Laboratory data

KCl (powder, face-centered cubic) | measured | unit cell a = 6.29 Å
AlMn3C (perovskite type) | measured | unit cell a = 3.87 Å
Mg2Cu (orthorhombic) | measured | unit cell a = 9.05 Å, b = 18.21 Å, c = 5.27 Å
Gd3InN (cubic) | measured | unit cell a = 4.86 Å
Th0.631Pu0.369O2 (298 K) | measured | unit cell a = 5.53 Å
Tl0.3MoO3 (blue bronze) | measured | unit cell b = 7.55 Å
NdBa2Cu3O6 (tetragonal, oxygen-deficient) | measured | unit cell a = 3.89 Å, c = 11.88 Å
Ba(OH)2 (Pnma setting) | measured | unit cell a = 11.03 Å, b = 16.56 Å, c = 7.11 Å
La0.9Eu0.1BO3 (powder, aragonite) | measured | unit cell a = 5.85 Å, b = 8.2 Å, c = 5.09 Å
Th2(PO4)2(HPO4)(H2O) (powder, orthorhombic, 298 K) | measured | unit cell a = 21.37 Å, b = 6.7 Å, c = 7.02 Å
Ce0.70B6 (Pm-3m, CaB6 type) | measured | unit cell a = 4.14 Å
NaAlSiO4 (high carnegeite, cubic) | measured | unit cell a = 7.33 Å
Ca2Al2FeOH(SiO4)3 (epidote) | measured | unit cell a = 8.89 Å, b = 5.63 Å, c = 10.19 Å
KLaSiO4 (nepheline type) | measured | unit cell a = 11.01 Å, c = 8.96 Å
Al(SO4)(OH)(H2O)5 (jurbanite, P2_1/n setting) | measured | unit cell a = 8.4 Å, b = 12.48 Å, c = 8.15 Å
TiO (monoclinic, ordered vacancies, pseudo-cubic subcell, gamma is the unique angle) | measured | unit cell a = 4.2 Å, b = 4.14 Å, c = 4.14 Å